In the laboratory, EuO (Fm-3m, rocksalt, stoichiometric) shows a Curie temperature of 69 K.
In the laboratory, Ni52.2Mn34.3In13.5 (polycrystal, martensite, melt-spun ribbon, martensite phase) shows a Curie temperature of 257 K.
In the laboratory, Tb shows a Curie temperature of 219.5 K.
According to lab measurements, GdAl2 (in 19 kOe field) has a Curie temperature of 182 K.
In the laboratory, Cd0.987In0.013Cr2Se4 (in 0.9 kOe field, extrapolated from steepest part of magnetization curve) shows a Curie temperature of 139.5 K.
According to lab measurements, TbOs2 (P63/mmc, MgZn2 type) has a Curie temperature of 34 K.
In the laboratory, Ni0.5Zn0.5Fe2O4 (Fd-3m, spinel) shows a Curie temperature of 550 K.
According to lab measurements, FeRh (Pm-3m, B2, ferromagnetic phase, antiferromagnetic below 350 K) has a Curie temperature of 670 K.
In the laboratory, DyMn2Ge2 (low-temperature ferromagnetic phase; antiferromagnetic above this) shows a Curie temperature of 34 K.
According to lab measurements, Mn1.013Sb (P63/mmc, NiAs type) has a Curie temperature of 578 K.
According to lab measurements, LaMn2Si2 (I4/mmm, ThCr2Si2 type) has a Curie temperature of 303 K.
In the laboratory, La0.7Ca0.3Mn0.96Sn0.04O3 shows a Curie temperature of 180 K.